Reported measurements

## Pd ((311) face, initial, low coverage, for CO)
Experimental results
heat of adsorption: 35 kcal/mol

## W (per O atom relative to free atom, averaged, densest face, for O)
Experimental results
heat of adsorption: 130 kcal/mol

## Cr2O3 (chemisorption, low coverage, surface pre-reduced in hydrogen, for CO, 298 K)
Experimental results
heat of adsorption: 29 kcal/mol

## W ((100) face, low coverage, dissociative adsorption, for H2)
Experimental results
heat of adsorption: 32 kcal/mol

## Co (chemisorption, for H2)
Experimental results
heat of adsorption: 24 kcal/mol

## Fe ((100) face, initial, low coverage, for H2)
Experimental results
heat of adsorption: 24 kcal/mol

## W ((110) face, for H2)
Experimental results
heat of adsorption: 33 kcal/mol

## Cr (film, zero coverage, evaporated film, for H2)
Experimental results
heat of adsorption: 45 kcal/mol

## Ta (dilute layer, chemisorption, for H2)
Experimental results
heat of adsorption: 46 kcal/mol

## W ((110) face, desorption activation energy at zero coverage, beta2 state, for H2)
Experimental results
heat of adsorption: 33 kcal/mol

## W (for Ar)
Experimental results
heat of adsorption: 1.9 kcal/mol

## W ((100) face, most strongly bound state (beta3), for CO, 300 K)
Experimental results
heat of adsorption: 93 kcal/mol

## Pt (polycrystal, initial value, for CO, 273 K)
Experimental results
heat of adsorption: 48 kcal/mol

## Ag ((110) face, isosteric, physisorption, zero coverage, for O2)
Experimental results
heat of adsorption: 1.8 kcal/mol

## Ta (for C2H4)
Experimental results
heat of adsorption: 138 kcal/mol

## Si (chemisorption, for O2)
Experimental results
heat of adsorption: 230 kcal/mol

## Ni (metal-atom bond strength, relative to free gas atom, for C)
Experimental results
heat of adsorption: 169 kcal/mol

## Mo (dilute layer, physisorption, approximate, for Xe)
Experimental results
heat of adsorption: 8 kcal/mol

## Pt ((111) face, initial heat, for H2CO)
Experimental results
heat of adsorption: 11 kcal/mol

## Ta (zero-coverage limit, film or filament, for H2, 298 K)
Experimental results
heat of adsorption: 45 kcal/mol

## W (film, chemisorption, low coverage, for NH3, 298 K)
Experimental results
heat of adsorption: 66 kcal/mol

## Ta (film, evaporated film, initial heat, for O2, 298 K)
Experimental results
heat of adsorption: 212 kcal/mol

## YbCl3 (physical adsorption, Langmuir, moderate coverage, for H2, 293 to 433 K)
Experimental results
heat of adsorption: 4 kcal/mol

## Fe ((111) face, low coverage, per adsorbed atom, for H)
Experimental results
heat of adsorption: 62 kcal/mol

## C (powder, graphite, isosteric, zero-coverage limit, carbon black graphitized at 2700 C, for Ar, 77.5 to 90.1 K)
Experimental results
heat of adsorption: 2.28 kcal/mol

## Ta (initial heat, per mole of gas molecules, for N2)
Experimental results
heat of adsorption: 140 kcal/mol

## W (for O2)
Experimental results
heat of adsorption: 196 kcal/mol

## Pd (rounded value, for CO)
Experimental results
heat of adsorption: 36 kcal/mol

## Ag ((110) face, approximate value, for O2)
Experimental results
heat of adsorption: 40 kcal/mol

## C (powder, graphite, graphitized carbon black, zero-coverage limit, for Ne, 59.5 to 94.3 K)
Experimental results
heat of adsorption: 0.82 kcal/mol

## Fe (dilute layer, chemisorption, for H2)
Experimental results
heat of adsorption: 32 kcal/mol

## Cr2O3 (chemisorption, separated from physisorption, for O2, 90 K)
Experimental results
heat of adsorption: 25 kcal/mol